Values from experiment

In the laboratory, Pd2MnGe (Fm-3m, L21, 298 K) shows a unit cell of a = 6.174 Å.

According to lab measurements, YBa2Cu3O7 (orthorhombic) has a unit cell of a = 3.827 Å, b = 3.877 Å.

According to lab measurements, InGaZnO4 (R-3m, (1,1)-type) has a unit cell of c = 26.07 Å.

According to lab measurements, LaAl2.4 (P6/mmm, AlB2 type) has a unit cell of a = 4.478 Å, c = 4.347 Å.

According to lab measurements, NaMnO2 (α, O3 monoclinic) has a unit cell of a = 5.662 Å, b = 2.86 Å, c = 5.799 Å.

In the laboratory, Ti3S4 (P63mc, hexagonal cell) shows a unit cell of a = 3.448 Å, c = 11.45 Å.

In the laboratory, YbS (cubic) shows a unit cell of a = 5.696 Å.

In the laboratory, Mg85Zn6Y9 (18R-LPSO) shows a unit cell of a = 11.1 Å, b = 19.3 Å, c = 16 Å.

According to lab measurements, Ti0.38Al0.62N (Fm-3m, film, B1 NaCl type) has a unit cell of a = 4.17 Å.

In the laboratory, NaVSe2 (R-3m, type II, NaCrS2 type, 300 K) shows a unit cell of a = 3.735 Å, c = 20.639 Å.

In the laboratory, Cs2(VO)3(P2O7)2 shows a unit cell of a = 17.613 Å, b = 7.328 Å, c = 11.6 Å.

According to lab measurements, Yb0.89Fe4Sb12 (Im-3, filled skutterudite) has a unit cell of a = 9.15 Å.

According to lab measurements, OsAs2 (marcasite) has a unit cell of a = 5.41 Å, b = 6.19 Å, c = 3.01 Å.

According to lab measurements, Cr0.95Mn0.05Te (P63/mmc, NiAs type, quenched from 1000 C, single-phase by X-rays) has a unit cell of a = 4.03 Å, c = 6.29 Å.

According to lab measurements, Y2Fe17C3 has a unit cell of a = 8.64 Å, c = 8.46 Å.

In the laboratory, Si3N4 (P31c, α) shows a unit cell of a = 7.758 Å, c = 5.623 Å.